## BeO (median index)
Measured results
refractive index: 1.7

## (PbMg0.3333Nb0.6667O3)0.65(PbTiO3)0.35 (at 1550 nm, in the basal plane, 353 K)
Measured results
refractive index: 2.5